Laboratory data

composition & method & extinction coefficient \\
\hline
Cd (at 633 nm, in the basal plane) & experiment & 4.1 \\
Se (at 610 nm, in the basal plane) & experiment & 0.72 \\
Hf (at 4762 nm) & experiment & 10 \\
ThO2 (film, at 400 nm, 71.3 nm film, graded-index model with dispersion formula) & experiment & 0.004 \\
Cr (film, at 650 nm) & experiment & 4.4 \\
Pt (film, at 700 nm, 44 nm thin film, from fit to measured reflection absorbances) & experiment & 3.7 \\
Au (at 58.4 nm) & experiment & 0.71 \\
Ni (film, at 3.136 nm) & experiment & 0.0015 \\
GaAs (at 546.1 nm) & experiment & 0.3 \\
Cs (film, at 404.6 nm) & experiment & 0.32 \\
Ag (at 650 nm, bulk metal) & experiment & 4.2 \\
Rh (at 590.4 nm) & experiment & 5.3 \\
Cu (at 750 nm) & experiment & 4.6 \\
Ag (at 589 nm) & experiment & 3.7 \\
ThO2 (film, at 633 nm, 71.3 nm film, graded-index model with dispersion formula) & experiment & 0.004 \\
Zn (at 640 nm, along c) & experiment & 4 \\